Reported measurements

## K2CuCl4(H2O)2 (at 589 nm, mitscherlichite, along c)
Experimental results
refractive index: 1.6133

## Rb2Cd(SO4)2(H2O)6 (at 589 nm, greatest principal value, 298 K)
Experimental results
refractive index: 1.4948

## CaCO3 (R-3c, at 486.1 nm, calcite, relative to air, in the basal plane, 298 K)
Experimental results
refractive index: 1.6679

## Co(NH3)4(NO2)2NO3 (cis isomer, greatest principal value)
Experimental results
refractive index: 1.742

## V (at 590 nm)
Experimental results
refractive index: 2.31

## TlHSO4 (at 589 nm, α, least principal value)
Experimental results
refractive index: 1.682

## ThSiO4 (P21/c, at 589 nm, β, monazite type (huttonite), natural mineral, middle principal value)
Experimental results
refractive index: 1.9

## YVO4 (typical value, in the basal plane)
Experimental results
refractive index: 1.96

## FeSO4(H2O)7 (at 589 nm, melanterite, greatest principal value)
Experimental results
refractive index: 1.49

## SiC (at 435.8 nm, uniaxial polytype, not named, along c)
Experimental results
refractive index: 2.7824

## ZnCl2 (at 589 nm, hexagonal crystals, in the basal plane)
Experimental results
refractive index: 1.681

## Ag3AsS3 (at 576 nm, proustite, in the basal plane)
Experimental results
refractive index: 3.1073

## ZnS (at 500 nm)
Experimental results
refractive index: 2.42

## Be3Al2Si6O18 (at 589 nm, beryl, in the basal plane, 298 K)
Experimental results
refractive index: 1.581

## Ca0.32Sr0.68SiO3 (at 589 nm, 75 wt% SrSiO3, greatest principal value)
Experimental results
refractive index: 1.642

## Tl0.8K0.2Fe3(SO4)2(OH)6 (at 589 nm, dorallcharite, along c)
Experimental results
refractive index: 1.768

## Ba(ClO4)2(H2O)3 (at 589 nm, hexagonal, single index listed)
Experimental results
refractive index: 1.533

## ZrO2 (at 589 nm, baddeleyite, natural mineral, 95.2 wt% ZrO2, greatest principal value)
Experimental results
refractive index: 2.243

## KAlSi3O8 (at 589 nm, orthoclase, single listed value)
Experimental results
refractive index: 1.52

## GaAs (at 1250 nm)
Experimental results
refractive index: 3.47

## Cu (at 4762 nm)
Experimental results
refractive index: 3.5

## ZrSiO4 (at 589 nm, zircon, natural, 1.3 wt% HfO2, along c)
Experimental results
refractive index: 1.96

## SrB6O10(H2O)4 (P21/c, at 589 nm, tunellite, greatest principal value)
Experimental results
refractive index: 1.569

## KAlSi3O8 (P-1, at 589 nm, microcline, greatest principal value)
Experimental results
refractive index: 1.529

## CaCO3 (at 550 nm, aerosol material)
Experimental results
refractive index: 1.59

## K6Sm4(SO4)9(H2O)8 (C2/c, at 591 nm, monoclinic, middle principal value, 298 K)
Experimental results
refractive index: 1.558

## Mg3B7O13Cl (at 589 nm, boracite, birefringent)
Experimental results
refractive index: 1.66

## Li4SiO4 (at 589 nm, least principal value)
Experimental results
refractive index: 1.594

## K2Cr2O7 (at 589 nm, TR)
Experimental results
refractive index: 1.738

## SiO2
Experimental results
refractive index: 1.5

## Al2O3 (R-3c, at 540 nm, sapphire)
Experimental results
refractive index: 1.77

## NaK3(SO4)2 (at 589 nm, aphthitalite, in the basal plane)
Experimental results
refractive index: 1.493